Values from experiment

- Al2O3 (ceramic, cutting tool ceramic): linear thermal expansion coefficient (experimental) 8.2 10⁻⁶/K
- Ce (γ, along a, 298 K): linear thermal expansion coefficient (experimental) 6.3 10⁻⁶/K
- KI (Fm-3m, rocksalt, 87 K): linear thermal expansion coefficient (experimental) 30 10⁻⁶/K
- Sb2O3 (senarmontite, 298 K): linear thermal expansion coefficient (experimental) 19.6 10⁻⁶/K
- Lu2W3O12 (along a, 393 to 893 K): linear thermal expansion coefficient (experimental) -9.9 10⁻⁶/K
- Ti (hcp, 293 to 313 K): linear thermal expansion coefficient (experimental) 8.9 10⁻⁶/K
- ZrC (298 to 1773 K): linear thermal expansion coefficient (experimental) 7.06 10⁻⁶/K
- Rh (273 to 373 K): linear thermal expansion coefficient (experimental) 8.5 10⁻⁶/K
- U0.8Pu0.2N (700 K): linear thermal expansion coefficient (experimental) 7.7 10⁻⁶/K
- Zn (in the basal plane, 298 K): linear thermal expansion coefficient (experimental) 14 10⁻⁶/K
- Al2TiO5 (pseudobrookite, along b): linear thermal expansion coefficient (experimental) 19 10⁻⁶/K
- GaNMn3 (polycrystal, antiperovskite, average grain size about 1 um, across broadened magnetic transition, 221 to 324 K): linear thermal expansion coefficient (experimental) -30.1 10⁻⁶/K
- Re (293 to 1273 K): linear thermal expansion coefficient (experimental) 6.8 10⁻⁶/K
- Zr2O(PO4)2 (mean linear): linear thermal expansion coefficient (experimental) 1.5 10⁻⁶/K
- Al2O3 (1400 K): linear thermal expansion coefficient (experimental) 10.09 10⁻⁶/K
- CoO (cubic, 193 to 1173 K): linear thermal expansion coefficient (experimental) 15 10⁻⁶/K
- Cu2OCl2 (melanothallite, along b): linear thermal expansion coefficient (experimental) -26.7 10⁻⁶/K
- SiC (ceramic, typical value, 293 to 1273 K): linear thermal expansion coefficient (experimental) 4.5 10⁻⁶/K
- ZnTe (300 K): linear thermal expansion coefficient (experimental) 8.2 10⁻⁶/K
- Al2O3 (ceramic, 99% alumina, 298 to 573 K): linear thermal expansion coefficient (experimental) 6.74 10⁻⁶/K
- Ga0.47In0.53As (F-43m, zincblende): linear thermal expansion coefficient (experimental) 5.55 10⁻⁶/K
- GaP (F-43m, zincblende, 300 K): linear thermal expansion coefficient (experimental) 4.8 10⁻⁶/K
- SiC (mean value): linear thermal expansion coefficient (experimental) 4.7 10⁻⁶/K
- Al2O3 (ceramic, nominal 99.5% Al2O3, specific gravity 3.89, 298 to 1273 K): linear thermal expansion coefficient (experimental) 8.3 10⁻⁶/K